Laboratory data

CaCO3(H2O) (hydrocalcite) by measurement -> unit cell a = 6.09 Å, c = 7.53 Å
ThGeO4 (I41/amd, zircon) by measurement -> unit cell a = 7.238 Å, c = 6.52 Å
CaTl (Pm-3m, CsCl type) by measurement -> unit cell a = 3.85 Å
Ni3Ge (Pm-3m, Cu3Au type) by measurement -> unit cell a = 3.556 Å
CaB2O4 (II (orthorhombic)) by measurement -> unit cell a = 8.369 Å, b = 13.816 Å, c = 5.007 Å
FeCl3 (R-3, BiI3 type, rhombohedral, hexagonal axes) by measurement -> unit cell a = 6.06 Å, c = 17.38 Å
Er2Ni3Al7 (hexagonal) by measurement -> unit cell a = 17.77 Å, c = 3.971 Å
Fe3(PO4)2(OH)3(H2O)5 (ferristrunzite) by measurement -> unit cell a = 10.01 Å, b = 9.73 Å, c = 7.334 Å
SrRuO3 (orthorhombic perovskite) by measurement -> unit cell a = 5.573 Å, b = 5.538 Å, c = 7.856 Å
TbFe6Sn6 (P6/mmm, YCo6Ge6 type) by measurement -> unit cell a = 5.397 Å, c = 4.477 Å
SrMoO4 (tetragonal) by measurement -> unit cell a = 5.371 Å, c = 11.964 Å
Sr3Sc(BO3)3 (powder, hexagonal axes, NH4OH synthesis) by measurement -> unit cell a = 12.144 Å, c = 9.184 Å
Mg0.4Al2.4O4 (cubic) by measurement -> unit cell a = 7.974 Å
Dy2Pb3Sn3S12 (orthorhombic) by measurement -> unit cell a = 3.9 Å, b = 20.153 Å, c = 11.524 Å
(NH4)2CdFe(NO2)6 by measurement -> unit cell a = 10.28 Å
CrSe2 (octahedral coordination) by measurement -> unit cell a = 3.399 Å, c = 5.915 Å
RhP3 (Im-3, skutterudite, 298 K) by measurement -> unit cell a = 7.991 Å
Au2Bi (cubic (maldonite)) by measurement -> unit cell a = 7.958 Å
Tl(TlBr4) by measurement -> unit cell a = 8.02 Å, b = 10.35 Å, c = 10.45 Å
Ta (powder, bcc, from highest-angle line (321), not extrapolated) by measurement -> unit cell a = 3.304 Å
TaSe2 (6R) by measurement -> unit cell c = 37.77 Å
Ag1.25Al11O17.125 (P63/mmc, β-alumina, ion-exchanged) by measurement -> unit cell c = 22.498 Å
Ba2ZnUO6 (cubic ordered perovskite, cubic or slightly distorted cubic) by measurement -> unit cell a = 8.397 Å
NH4Mn0.5Zn0.5F3 (NH4MnF3-NH4ZnF3 solid solution series) by measurement -> unit cell a = 4.178 Å